Values from experiment

According to lab measurements, MgO (173 K) has a density of 3.5953 g/cm³. In the laboratory, Y3Al5O12 (garnet, green Cr-doped gem crystal) shows a density of 4.55 g/cm³. According to lab measurements, FeWO4 (P2/c, ferberite, from X-ray cell) has a density of 7.55 g/cm³. According to lab measurements, NaNO3 (soda niter, trigonal) has a density of 2.257 g/cm³. According to lab measurements, CaMnSi2O6 (johannsenite) has a density of 3.4 g/cm³. In the laboratory, NaBO2(H2O)2 (triclinic, given as specific gravity) shows a density of 1.909 g/cm³. In the laboratory, B (β) shows a density of 2.3 g/cm³. In the laboratory, Al2Si2O5(OH)4 (nacrite) shows a density of 2.6 g/cm³. According to lab measurements, Ba4Mn3N6 (Pbcn, powder, X-ray density, 298 K) has a density of 5.94 g/cm³. According to lab measurements, Cu2SiS3 (H.T.) has a density of 3.81 g/cm³. According to lab measurements, MnSO3(H2O)3 (Pnma) has a density of 2.4 g/cm³. According to lab measurements, Pb5O4(SO4) (P21/c, monoclinic) has a density of 8.1047 g/cm³. In the laboratory, Sm (298 K) shows a density of 7.5 g/cm³. According to lab measurements, Gd2(SO4)3(H2O)8 (291 K) has a density of 3.01 g/cm³. According to lab measurements, CsIO3 (Pm-3m, cubic) has a density of 4.85 g/cm³. According to lab measurements, Zn has a density of 7.16 g/cm³.